Li2HgSnSe4
Band gap: 1.93 eV

lithium triborate (LiB3O5)
Band gap: 7.78 eV